According to lab measurements, SiO2 (powder, sand, true density without voids) has a density of 2.6 g/cm³. According to lab measurements, Fe3O4 (Fd-3m, magnetite (spinel), 296 K) has a density of 5.2 g/cm³. In the laboratory, Mn (γ, 1373 K) shows a density of 6.33 g/cm³. In the laboratory, PbWO4 (P21/c, raspite) shows a density of 8.465 g/cm³. In the laboratory, CaAl2Si4O12(H2O)2 (wairakite, monoclinic) shows a density of 2.26 g/cm³. According to lab measurements, NaAl3(PO4)2(OH)4 (brazilianite) has a density of 2.94 g/cm³. According to lab measurements, V5Si3 has a density of 5.321 g/cm³. According to lab measurements, MgNdB5O10 has a density of 4.08 g/cm³. According to lab measurements, In1.8Sb0.2Se3 (hexagonal, calculated from X-ray lattice parameters) has a density of 6.02 g/cm³. In the laboratory, Fe38Ni39P14B6Al3 (amorphous) shows a density of 7.52 g/cm³. According to lab measurements, Lu (hcp, 298 K) has a density of 9.842 g/cm³. According to lab measurements, Ir (ccp, 293 K) has a density of 22.65 g/cm³. According to lab measurements, Am (293 K) has a density of 13.76 g/cm³. In the laboratory, Yb (given as specific gravity) shows a density of 7.01 g/cm³. In the laboratory, Ce (298 K) shows a density of 6.749 g/cm³. In the laboratory, CO2 (solid) shows a density of 1.53 g/cm³. In the laboratory, SiC (F-43m, β, CVD, 298 K) shows a density of 3.2 g/cm³. According to lab measurements, Al (polycrystal, 1145 commercial-purity, annealed, 298 K) has a density of 2.7 g/cm³. According to lab measurements, Mg2CoH5 has a density of 2.82 g/cm³. In the laboratory, Na2O shows a density of 2.36 g/cm³. In the laboratory, CoAs3 (skutterudite) shows a density of 6.73 g/cm³. According to lab measurements, PbMoO4 (wulfenite) has a density of 6.7 g/cm³. According to lab measurements, K2Te has a density of 2.52 g/cm³. According to lab measurements, NbF4 (I4/mmm, powder, calculated from measured cell) has a density of 4.13 g/cm³.